{"formula": "LaSr2Mn2O7 (antiferromagnetically coupled ferromagnetic sheets)", "source": "measured", "magnetic order": "antiferromagnetic"}
{"formula": "CeCoGe3", "source": "measured", "magnetic order": "antiferromagnetic"}
{"formula": "La2CuO4 (orthorhombic, weak ferromagnetic canting in CuO2 planes, alternating between planes)", "source": "measured", "magnetic order": "antiferromagnetic"}
{"formula": "MnS (powder, β, 4.2 K)", "source": "measured", "magnetic order": "antiferromagnetic"}
{"formula": "Fe4SiO5(OH)4 (cronstedtite)", "source": "measured", "magnetic order": "antiferromagnetic"}
{"formula": "FeWS3", "source": "measured", "magnetic order": "ferromagnetic"}
{"formula": "DyCo2Si2 (I4/mmm, polycrystal, ThCr2Si2 type)", "source": "measured", "magnetic order": "antiferromagnetic"}
{"formula": "DyNi2B2C (collinear, moments along [110])", "source": "measured", "magnetic order": "antiferromagnetic"}